Cr | measured | pressure derivative of the bulk modulus 5.2
NaI | measured | pressure derivative of the bulk modulus 4.2